formula & method & static permittivity \\
\hline
BN (ceramic, pyrolytic, at 2450 MHz, 1073 K) & experiment & 3 \\
GaN (F-43m, zincblende, 300 K) & experiment & 9.4 \\
BaTiO3 (ceramic, poled, perpendicular to poling axis, free (constant stress), low signal, 298 K) & experiment & 1450 \\
PbNb2O6 (commercial piezoelectric material) & experiment & 225 \\
Ca0.99Zn0.01TiO3 (ceramic, orthorhombic, densest sample, sintered at 1150 C) & experiment & 159 \\
KI (at 94 GHz, 298 K) & experiment & 5 \\
KAlSi3O8 (orthoclase (adularia), at radio frequency, along b) & experiment & 5.8 \\
Al2O3 (R-3c, sapphire, along c, 298 K) & experiment & 11.4 \\